Reported measurements

formula & method & Poisson's ratio \\
\hline
Al5.1Li3Cu (icosahedral quasicrystal, 298 K) & experiment & 0.24 \\